Reported measurements

| composition | density [g/cm³], lab-measured |
|---|---|
| CdSiAs2 (I-42d, chalcopyrite, from lattice constants) | 5.12 |
| CaZn(AsO4)(OH) (P212121, austinite, natural mineral, specific gravity) | 4.13 |
| Zr (hex) | 6.49 |
| MnIn2S3Se (Fd-3m, spinel) | 4.73 |
| Mg(OH)2 (P-3m1, brucite, given as specific gravity) | 2.38 |
| BaF2 (given as specific gravity, 293 K) | 4.83 |
| Fe2O3 (hematite, 298 K) | 5.254 |
| MoS2 (hexagonal, molybdenite, 288 K) | 5.06 |
| BeAl2O4 (chrysoberyl, Czochralski-grown synthetic alexandrite) | 3.715 |
| Ca3Be2(PO4)2(PO3OH)2(H2O)4 (P-1, parafransoletite) | 2.56 |
| K2PtBr6 (Fm-3m) | 4.54 |
| CaSO4 (Cmcm, anhydrite) | 2.996 |
| Be2SiO4 (R-3, phenakite) | 3 |
| Al3Si2O7(OH)3 (phase pi) | 3.23 |
| Ba2PCl (R-3m, anti-α-NaFeO2 type) | 4.01 |
| Sn (approximate value) | 7.3 |